Experimental results

According to lab measurements, K2SiF6 (hieratite) has a refractive index of 1.4.
According to lab measurements, Na0.935Ca0.045K0.02Al1.045Si2.955O8 (at 589 nm, albite, natural, least principal value) has a refractive index of 1.5283.